Measured properties

composition, source, bond length [Å]
"NaNO2 (Imm2, for N-O, 298 K)", measured, 1.24
"CeGa6 (P4/nbm, PuGa6 type, for Ce-Ga)", measured, 3.23
"BaAg2Sn2 (I4/mmm, ThCr2Si2 type, for Sn-Sn)", measured, 2.81
"Rh (Fm-3m, fcc, for Rh-Rh, 298 K)", measured, 2.69
CrBr3 (for Cr-Br), measured, 2.57
"La1.85Sr0.15CuO4 (La-O(2), shorter bond, for La-O)", measured, 2.39
"V4O7 (Magnéli, triclinic metallic phase, V1-V2 sites, metallic phase, for V-V, 298 K)", measured, 2.77
Au (for Au-Au), measured, 2.877